Experimental results

Mn(NH3)Br2 (298.15 K) by measurement -> formation enthalpy -124.1 kcal/mol
CrCl3 (298 K) by measurement -> formation enthalpy -132.5 kcal/mol
Ba(ClO3)2 by measurement -> formation enthalpy -171.2 kcal/mol
Zn(NO3)2(H2O)6 (298 K) by measurement -> formation enthalpy -550.92 kcal/mol
N2H5Br(HBr) (solid, 298 K) by measurement -> formation enthalpy -64.8 kcal/mol
TiO2 by measurement -> formation enthalpy -224.6 kcal/mol
RbCl (298 K) by measurement -> formation enthalpy -105.9 kcal/mol
Rb2S (298 K) by measurement -> formation enthalpy -83.2 kcal/mol
TlBr (298 K) by measurement -> formation enthalpy -41.5 kcal/mol
FeP2 (298 K) by measurement -> formation enthalpy -42 kcal/mol
Sb2O3 (orthorhombic) by measurement -> formation enthalpy -165.4 kcal/mol
YF3 (orthorhombic, 298 K) by measurement -> formation enthalpy -410.7 kcal/mol
Er(OH)3 (298 K) by measurement -> formation enthalpy -326.8 kcal/mol
Fe2O3 (α, 298 K) by measurement -> formation enthalpy -196.5 kcal/mol
FeOCl (298 K) by measurement -> formation enthalpy -99.1 kcal/mol
H3PO4 by measurement -> formation enthalpy -304.7 kcal/mol
ScB2 (298 K) by measurement -> formation enthalpy -63.3 kcal/mol
Na3Sb (Na3Bi type, 298 K) by measurement -> formation enthalpy -47.2 kcal/mol
AlF3 (α, 298 K) by measurement -> formation enthalpy -361 kcal/mol
Sb2O5 (298 K) by measurement -> formation enthalpy -234 kcal/mol
UOBr3 (298 K) by measurement -> formation enthalpy -236 kcal/mol
NH4H2PO4 (298 K) by measurement -> formation enthalpy -346.75 kcal/mol
PCl5 (298 K) by measurement -> formation enthalpy -106.5 kcal/mol
Mn4N (ε, 298.15 K) by measurement -> formation enthalpy -30.3 kcal/mol
BaTe (298 K) by measurement -> formation enthalpy -64.4 kcal/mol
Be(OH)2 (β, 298 K) by measurement -> formation enthalpy -216.1 kcal/mol
NaH (298 K) by measurement -> formation enthalpy -13.6 kcal/mol
K2IrCl6 by measurement -> formation enthalpy -286 kcal/mol
PrO2 (298 K) by measurement -> formation enthalpy -232.9 kcal/mol
Sr(CN)2(H2O)4 (298 K) by measurement -> formation enthalpy -333.1 kcal/mol
BaO2(H2O)8 (298 K) by measurement -> formation enthalpy -718.6 kcal/mol
POBr3 (relative to white phosphorus) by measurement -> formation enthalpy -109.6 kcal/mol